Measured properties

formula & method & bond length [Å] \\
\hline
Pd80Si20 (amorphous, glass, 19.8 at% Si, for Pd-Si, 298 K) & experiment & 2.4 \\
PdAs2 (for Pd-As) & experiment & 2.5 \\
NaF (Fm-3m, NaCl type, for Na-F) & experiment & 2.3 \\
Y2O3 (Ia-3, Tl2O3 type, for Y-O) & experiment & 2.2 \\
Y(Rh0.6Ru0.4)4B4 (I41/acd, LuRu4B4 type, for B-B) & experiment & 1.9 \\
Se (P3121, grey, hexagonal, for Se-Se, 298 K) & experiment & 2.4 \\
AlP (ZnS type, for Al-P) & experiment & 2.4 \\
Ag5SbS4 (Cmc21, stephanite, for Sb-S) & experiment & 2.5 \\
MgAl2O4 (spinel, mean over octahedral Al site, for Al-O) & experiment & 1.9 \\
PtBi2 (r, pararammelsbergite type, average of six bonds, for Pt-Bi, 298 K) & experiment & 2.8 \\
Ba2FeGe2O7 (P-421m, melilite type, for Fe-O) & experiment & 2 \\
NbOBr2 (shorter of two Nb-O distances, for Nb-O) & experiment & 1.8 \\
FeTiO3 (R-3, ilmenite, shorter of two octahedral distances, for Fe-O) & experiment & 2.1 \\
KIrCl5NO(H2O) (Pnma, cis to NO, for Ir-Cl) & experiment & 2.3 \\
VO2 (monoclinic M1, short V-V distance in dimerized chains, for V-V) & experiment & 2.6 \\
MgSe (Fm-3m, rock-salt, for Mg-Se) & experiment & 2.7 \\
PdP2 (C2/c, PdP2 type, two of four bonds, for Pd-P, 298 K) & experiment & 2.3 \\
NaCl (halite, for Na-Cl) & experiment & 2.8 \\
LaAlO3 (perovskite, for Al-O) & experiment & 1.9 \\
CrO2 (P42/mnm, rutile, nearest cation-cation distance, for Cr-Cr, along c) & experiment & 2.9 \\
NH4Br (CsCl type, distance between ammonium and halide ion centres, for NH4-Br) & experiment & 3.5 \\
CdCO3 (R-3c, otavite, six equal cation-anion distances, for Cd-O) & experiment & 2.3 \\
SiO2 (low cristobalite, mean Si-O distance, for Si-O) & experiment & 1.6 \\
GdSrAlO4 (apical Al-O bond of octahedron, for Al-O, along c) & experiment & 1.9 \\
KNa3Al4Si4O16 (P63, nepheline, mean of T4 tetrahedron, for Al-O) & experiment & 1.7 \\
(NH4)2SbBr6 (Sb(III) site, [SbBr6]3- octahedron, for Sb-Br) & experiment & 2.8 \\
Cd0.98Mn0.02Te0.97Se0.03 (F-43m, zincblende, local distance around dilute Mn, for Mn-Te, 293 K) & experiment & 2.9 \\
(NbSe4)10I3 (P4/mcc, tetragonal, shortest of three Nb-Nb distances along chain, for Nb-Nb) & experiment & 3.1 \\
P2O5 (amorphous, terminal bonds, for P-O) & experiment & 1.4 \\
CsBr (for Cs-Br) & experiment & 3.7 \\
K1.24Lu3Nb6Cl15O6 (mean, apical (outer) Cl ligand, for Nb-Cl) & experiment & 2.6 \\
CaC2 (tetragonal CaC2 type, for C-C, 298 K) & experiment & 1.2 \\